Measured properties

| formula | Seebeck coefficient [μV/K], lab-measured |
|---|---|
| Tl (473 K) | -0.69 |
| (Ca2CoO3)(CoO2)1.62 (misfit layered, 298 K) | 120 |
| Cu (273 K) | 1.7 |
| Ba8Ga16Sn30 (1e+19 carriers per cm³, type I clathrate, n-type, approximate typical value, 300 K) | -300 |